Measured properties

compound & method & resistivity [μΩ cm] \\
\hline
Lu (ideal, residual resistivity subtracted, 250 K) & experiment & 45 \\
Cu (1253 K) & experiment & 9.4 \\
Na (conductivity, 323 K) & experiment & 5.32 \\
Mo (99.9% pure, wrought, 293 K) & experiment & 5.2 \\
Ca (polycrystal, 900 K) & experiment & 11.4 \\
Mo48Ru32P20 (amorphous) & experiment & 300 \\
Cu0.715Pd0.285 (300 K) & experiment & 21.92 \\
Cu0.683Ni0.317 (300 K) & experiment & 36.76 \\
TiAl (fused sample) & experiment & 48.5 \\
Mn (I-43m, α, residual resistance subtracted, 295 K) & experiment & 139 \\
WSi2 (film, approximate, codeposited or sputtered from sintered target, annealed) & experiment & 70 \\
Sn (I41/amd, β, 504 K) & experiment & 22 \\
W (Im-3m, bcc, 300 K) & experiment & 5.65 \\
Mn (γ, tetragonal, stabilized at room temperature) & experiment & 40 \\
Fe0.612Ni0.388 (300 K) & experiment & 58.2 \\
Zr (ideal, residual resistivity subtracted, 273 K) & experiment & 38.6 \\
Ce (polycrystal, β, 298 K) & experiment & 82.8 \\
Sn (electrical conductivity, 423 K) & experiment & 18.8 \\
Zn (commercially pure, 293 K) & experiment & 5.96 \\
LaB6 (simple cubic, CsCl-type, 293 K) & experiment & 15 \\
Bi (conductivity, pure, 214.6 K) & experiment & 83.54 \\
Nb (bcc, 293 K) & experiment & 15 \\
Dy (P63/mmc, hcp, 298 K) & experiment & 91 \\
Th (fcc, 300 K) & experiment & 15 \\
Bi2Sr2CaCu2O8 (Bi-2212, annealed at 745 C in 1000 mbar O2, 100 K) & experiment & 54 \\
C (graphite, natural crystal, along c, 78 K) & experiment & 2300 \\
Zr (80 K) & experiment & 6.64 \\
UN (Fm-3m, NaCl type, 298 K) & experiment & 160 \\
MoSi2 (ceramic, 99.6% dense, spark plasma sintered, 298 K) & experiment & 16.8 \\
TiN (printed as conductivity, 298 K) & experiment & 25 \\
K (Im-3m, bcc) & experiment & 6.64 \\
Pu (ε, bcc, high-temperature phase) & experiment & 114 \\